Experimental results

SiO2 (quartz, 298 K) | experimental | shear modulus 47 GPa
LiCl (Fm-3m, rock salt, Hill average of single-crystal constants, 300 K) | experimental | shear modulus 20.04 GPa
NH4Al(SO4)2(H2O)12 (cubic, Hill average of single-crystal constants, 298 K) | experimental | shear modulus 7.73 GPa
Fe | experimental | shear modulus 79.51 GPa
Mo (Im-3m, polycrystal, bcc, 298 K) | experimental | shear modulus 125.6 GPa
Al2O3 (R-3c, corundum, Voigt-Reuss-Hill average, 298 K) | experimental | shear modulus 162 GPa
Cu (polycrystal, cast block, average over directions) | experimental | shear modulus 46.9 GPa
NaCl0.215Br0.785 (Fm-3m, rock salt, Hill average from single-crystal elastic constants, 300 K) | experimental | shear modulus 11.99 GPa
FeAl2O4 (hercynite spinel) | experimental | shear modulus 84 GPa
Cu (fcc) | experimental | shear modulus 50 GPa
Rb (Im-3m, bcc (A2)) | experimental | shear modulus 0.912 GPa
Fe | experimental | shear modulus 82.2 GPa